Experiment gives Si3N4 (HK0.1, 298 K) a Knoop hardness of 1500 kgf/mm².

Experiment gives HfC (cubic) a Knoop hardness of 2900 kgf/mm².

Experiments find that AlAs (zincblende, 300 K) has a Knoop hardness of 505 kgf/mm².

Experiment gives Y2O3 a Knoop hardness of 875 kgf/mm².

Experiments find that MgAl2O4 (ceramic, spinel) has a Knoop hardness of 1400 kgf/mm².

Experiment gives W (Im-3m, (110) face, bcc, along [001]) a Knoop hardness of 440 kgf/mm².

Experiment gives NaCl (200 g load, along [100]) a Knoop hardness of 18.2 kgf/mm².

Experiments find that C (diamond, tool diamond, 298 K) has a Knoop hardness of 7000 kgf/mm².

Experiment gives Be (unimplanted, 0.02 N load) a Knoop hardness of 570 kgf/mm².

Experiment gives C (diamond, HK1, 12 s dwell, 1373 K) a Knoop hardness of 2030 kgf/mm².

Experiments find that ZrB2 (P6/mmm, ceramic, HK0.1, >95% dense, 1273 K) has a Knoop hardness of 800 kgf/mm².

Experiments find that YC2 (tetragonal) has a Knoop hardness of 700 kgf/mm².